BeCl2(H2O)4 (298 K) by measurement -> formation enthalpy -1810 kJ/mol
BaZrO3 (298 K) by measurement -> formation enthalpy -1780 kJ/mol
Ce2O3 (P-3m1, A-type, 298 K) by measurement -> formation enthalpy -1800 kJ/mol
MnO2 (pyrolusite, 298 K) by measurement -> formation enthalpy -521 kJ/mol